Q: What activation energy of diffusion has been measured for Fe (Fm-3m, γ, fcc, for Mn)?
A: 262 kJ/mol.

Task: give the experimental result for Pd (deuterium, for D, 218 to 233 K).
Answer: activation energy of diffusion 20 kJ/mol

Task: give the experimental result for Th (polycrystal, α, for Pa, 1039 to 1183 K).
Answer: activation energy of diffusion 313 kJ/mol

Q: What activation energy of diffusion has been measured for Ni (chemical interdiffusion, 0-0.17 at% Al, for Al, 1073 to 1243 K)?
A: 250 kJ/mol.

Task: give the experimental result for Fe3Al (Pm-3m, B2, highly disordered B2, composition near Fe3Al, for Fe).
Answer: activation energy of diffusion 232 kJ/mol

Task: give the experimental result for Al2O3 (R-3c, α, single crystal and polycrystal, for Ag, 1073 to 1773 K).
Answer: activation energy of diffusion 331 kJ/mol

Q: What activation energy of diffusion has been measured for Sn (for Sb, in the basal plane, 466 to 499 K)?
A: 123 kJ/mol.

Q: What activation energy of diffusion has been measured for U (γ, for Ni, 1050 to 1350 K)?
A: 66 kJ/mol.

Q: What activation energy of diffusion has been measured for Pu (polycrystal, ε, for Ag, 772 to 884 K)?
A: 40 kJ/mol.

Q: What activation energy of diffusion has been measured for Ca5(PO4)3F (apatite, for He)?
A: 152 kJ/mol.

Task: give the experimental result for Cu0.771Ni0.229 (for Cu, 1136 to 1385 K).
Answer: activation energy of diffusion 232 kJ/mol

Q: What activation energy of diffusion has been measured for Mo (measured up to 473 K, for O)?
A: 130 kJ/mol.

Q: What activation energy of diffusion has been measured for Al2O3 (high temperature, for Al)?
A: 477 kJ/mol.

Task: give the experimental result for Nb (polycrystal, for W, 2073 to 2473 K).
Answer: activation energy of diffusion 384 kJ/mol

Q: What activation energy of diffusion has been measured for KCl (for Cl, 773 to 1003 K)?
A: 217 kJ/mol.

Task: give the experimental result for Fe (Fm-3m, γ, fcc, for Cu).
Answer: activation energy of diffusion 306 kJ/mol

Q: What activation energy of diffusion has been measured for Mo (for Co, 2123 to 2623 K)?
A: 447 kJ/mol.

Task: give the experimental result for Co0.938Ni0.062 (polycrystal, contains 0.1-0.2 Mg, for Co, 1483 to 1643 K).
Answer: activation energy of diffusion 305 kJ/mol

Task: give the experimental result for TiO2 (P42/mnm, powder, rutile, annealed in dry O2, extrinsic (100-200 ppm Al2O3), for O, 983 to 1573 K).
Answer: activation energy of diffusion 251 kJ/mol

Task: give the experimental result for GaAs (F-43m, sphalerite, representative literature value, for As).
Answer: activation energy of diffusion 310 kJ/mol

Task: give the experimental result for Nb0.05Ti0.95 (polycrystal, for Nb, 1123 to 1573 K).
Answer: activation energy of diffusion 125 kJ/mol

Task: give the experimental result for Si (for Si).
Answer: activation energy of diffusion 460 kJ/mol

Q: What activation energy of diffusion has been measured for InSb (for Te, 630 to 770 K)?
A: 115 kJ/mol.

Q: What activation energy of diffusion has been measured for Ni (chemical diffusion, 0-1.5 at.% W, for W, 1423 to 1563 K)?
A: 322 kJ/mol.